{"formula": "Mo (Im-3m, bcc, annealed, 298 K)", "source": "experimental", "Vickers hardness [kgf/mm²]": 200}
{"formula": "Mg (polycrystal, hot-extruded, 0.42% porosity)", "source": "experimental", "Vickers hardness [kgf/mm²]": 37.2}
{"formula": "EuSe (Fm-3m, NaCl type)", "source": "experimental", "Vickers hardness [kgf/mm²]": 119}
{"formula": "Re (P63/mmc, hcp (A3), annealed)", "source": "experimental", "Vickers hardness [kgf/mm²]": 250}
{"formula": "FeSi", "source": "experimental", "Vickers hardness [kgf/mm²]": 936}
{"formula": "Pd2As (P2/m, palladoarsenide, 100 g load)", "source": "experimental", "Vickers hardness [kgf/mm²]": 390}
{"formula": "Sn (film, electrodeposited)", "source": "experimental", "Vickers hardness [kgf/mm²]": 4}
{"formula": "Fe2N (ξ, orthorhombic, approximate, nitrided layer on iron)", "source": "experimental", "Vickers hardness [kgf/mm²]": 260}
{"formula": "CuCoFeNiTi0.2 (fcc)", "source": "experimental", "Vickers hardness [kgf/mm²]": 223.3}
{"formula": "ZnS (F-43m, sphalerite)", "source": "experimental", "Vickers hardness [kgf/mm²]": 198}
{"formula": "VC", "source": "experimental", "Vickers hardness [kgf/mm²]": 2480}
{"formula": "Pt0.916W0.084 (annealed)", "source": "experimental", "Vickers hardness [kgf/mm²]": 180}
{"formula": "Mo0.9324Ir0.0676 (77 K)", "source": "experimental", "Vickers hardness [kgf/mm²]": 730}
{"formula": "Ta0.2W0.8 (polycrystal, powder metallurgy, read from smoothed curve)", "source": "experimental", "Vickers hardness [kgf/mm²]": 525}
{"formula": "Si3N4 (ceramic, representative value for bearing-grade ceramic)", "source": "experimental", "Vickers hardness [kgf/mm²]": 1500}
{"formula": "Cr2N (hexagonal, HV 0.01)", "source": "experimental", "Vickers hardness [kgf/mm²]": 2250}
{"formula": "Ni (film, jet pulse electrodeposited coating, without particles)", "source": "experimental", "Vickers hardness [kgf/mm²]": 431.1}
{"formula": "Mo0.998Pt0.002 (186 K)", "source": "experimental", "Vickers hardness [kgf/mm²]": 241}
{"formula": "Cu5FeS4 (bornite, natural mineral, 100 g load)", "source": "experimental", "Vickers hardness [kgf/mm²]": 103}
{"formula": "Pt0.826Rh0.174 (polycrystal, annealed, typical value, composition converted from wt%)", "source": "experimental", "Vickers hardness [kgf/mm²]": 90}
{"formula": "PbZr0.52Ti0.48O3 (ceramic, conventionally sintered bulk)", "source": "experimental", "Vickers hardness [kgf/mm²]": 350}
{"formula": "NaClO3 ((100) face)", "source": "experimental", "Vickers hardness [kgf/mm²]": 107}
{"formula": "Fe0.9869Rh0.0131 (411 K)", "source": "experimental", "Vickers hardness [kgf/mm²]": 85}
{"formula": "Au (electrolytically polished)", "source": "experimental", "Vickers hardness [kgf/mm²]": 20}
{"formula": "Pd4Cu3Zn (bortnikovite, tetragonal, 25 g load, natural mineral with minor Pt and Fe)", "source": "experimental", "Vickers hardness [kgf/mm²]": 367.9}
{"formula": "ZrO2 (martensite, approximate value)", "source": "experimental", "Vickers hardness [kgf/mm²]": 1000}
{"formula": "Fe4.15Co78.85B17 (amorphous, metallic glass, 0.05 load)", "source": "experimental", "Vickers hardness [kgf/mm²]": 920}
{"formula": "Al2O3 (R-3c, corundum)", "source": "experimental", "Vickers hardness [kgf/mm²]": 1370}
{"formula": "Pd77.5Cu6Si16.5 (amorphous, metallic glass)", "source": "experimental", "Vickers hardness [kgf/mm²]": 500}
{"formula": "Mg0.909Al0.091 (Mg solid solution, 10 mass % Al, solution treated and quenched, 293 K)", "source": "experimental", "Vickers hardness [kgf/mm²]": 55}
{"formula": "Pt (polycrystal, wrought and annealed, 99.9% pure)", "source": "experimental", "Vickers hardness [kgf/mm²]": 40}
{"formula": "ZrSi2 (orthorhombic, microhardness, 50 g load)", "source": "experimental", "Vickers hardness [kgf/mm²]": 1030}